As measured, Ni0.1Fe2.9O4 (Fd-3m, polycrystal, spinel, A (tetrahedral) site, for Fe, 298 K) is found to have a hyperfine field of 490 kOe.

As measured, Co (Fm-3m, fcc, for Co) is found to have a hyperfine field of 215 kOe.

Th2Fe17N2.6 (9d site average, for Fe, 85 K) was studied experimentally, and its hyperfine field equals 354 kOe.

As measured, Li0.60Fe2.30Sb0.11O4 (spinel, octahedral site, mean of distribution, for Sb, 100 K) is found to have a hyperfine field of 116 kOe.